formula	quadrupole splitting (measured) [mm/s]
MnFe2(PO4)2(OH)2(H2O)6 (strunzite, Fe3+ at M2 site, for Fe)	0.65
SnF2 (for Sn)	2.2
Cu2FeSnS4 (stannite, tetrahedral Fe2+, for Fe, 298 K)	2.9
FeCO3 (R-3c, siderite, for Fe, 80 K)	2.043
Ca2Mg4.7Fe0.3Si8O22(OH)2 (amphibole, octahedral Fe2+, area fraction 0.31, for Fe, 77 K)	2.39
YBa2Cu2.94Fe0.06O7 (powder, third of three doublets; oxygen content 7-delta, for Fe, 300 K)	0.52
(Fe0.9Al0.1)2O3 (for Fe, 300 K)	0.21
Mg2Ca0.5Fe0.5Al1.5Cr0.5Si3O12 (Ia-3d, garnet, octahedral Fe3+, for Fe, 298 K)	0.33